Measured properties

- Na (Bloch-Grüneisen fit, high-temperature value (theta/3 to theta), resistivity): Debye temperature (experimental) 195 K